Measured properties

composition & method & superconducting temperature [K] \\
\hline
ScRe2 & experiment & 4.2 \\
Zn & experiment & 0.851 \\